Laboratory data

According to lab measurements, MoO3 has an electronic permittivity of 5.31. According to lab measurements, GaAs (optical frequency) has an electronic permittivity of 10.9. In the laboratory, HfSe2 (in the basal plane) shows an electronic permittivity of 8.05. According to lab measurements, As (amorphous, optical) has an electronic permittivity of 11.2. In the laboratory, InAs (optical dielectric constant) shows an electronic permittivity of 12.3. According to lab measurements, KBr has an electronic permittivity of 2.43. According to lab measurements, ZnTe (300 K) has an electronic permittivity of 7.3. According to lab measurements, GaP (300 K) has an electronic permittivity of 9.036.